[measured] Te (P3121, trigonal, along c, 293 K): linear thermal expansion coefficient = -2.3 10⁻⁶/K
[measured] (Sm0.2Eu0.2Tb0.2Dy0.2Lu0.2)2Zr2O7 (1273 K): linear thermal expansion coefficient = 10.5 10⁻⁶/K
[measured] SiO2 (amorphous, fused silica, 1100 K): linear thermal expansion coefficient = 0.35 10⁻⁶/K
[measured] AgIn5S8 (spinel): linear thermal expansion coefficient = 8.8 10⁻⁶/K
[measured] Hf (293 to 473 K): linear thermal expansion coefficient = 6.4 10⁻⁶/K
[measured] TiC: linear thermal expansion coefficient = 8.05 10⁻⁶/K
[measured] Pt (800 K): linear thermal expansion coefficient = 10.3 10⁻⁶/K
[measured] HfO2 (P21/c, monoclinic, baddeleyite type): linear thermal expansion coefficient = 5.85 10⁻⁶/K